In the laboratory, NH4H2PO4 (Y-cut, along b, 293 K) shows a longitudinal speed of sound of 6250 m/s.

According to lab measurements, Rb (Im-3m, bcc, 293 K) has a longitudinal speed of sound of 1430 m/s.

In the laboratory, Au (Fm-3m, fcc, 293 K) shows a longitudinal speed of sound of 3280 m/s.

According to lab measurements, SiC (P63mc, 6H, 300 K) has a longitudinal speed of sound of 13300 m/s.

According to lab measurements, GaAs (along [111]) has a longitudinal speed of sound of 5401 m/s.

In the laboratory, Ti39.5Zr39.5Ni21 (icosahedral quasicrystal) shows a longitudinal speed of sound of 5230 m/s.

In the laboratory, B4C (R-3m, rhombohedral, near B4C, 300 K) shows a longitudinal speed of sound of 13800 m/s.

According to lab measurements, B4C (R-3m, rhombohedral, nominally B4C, 300 K) has a longitudinal speed of sound of 13800 m/s.

In the laboratory, Zn4Si2O7(OH)2(H2O) (hemimorphite, near a-c plane; along = direction cosines, along [0.936,-0.005,-0.352], 298 K) shows a longitudinal speed of sound of 5314 m/s.

According to lab measurements, BeO (ceramic, 99.5% pure, density 2.86 g/cm3) has a longitudinal speed of sound of 11720 m/s.

In the laboratory, Mn (I-43m, A12) shows a longitudinal speed of sound of 5560 m/s.

According to lab measurements, Sn (approximate typical value, 298 K) has a longitudinal speed of sound of 3400 m/s.

According to lab measurements, Al2O3 (sapphire, along a) has a longitudinal speed of sound of 11180 m/s.